Measured properties

formula, source, vacancy migration energy [kJ/mol]
"Cu2O (approximate migration enthalpy, for Cu)", experimental, 90
Fe0.615Al0.385 (B2), experimental, 152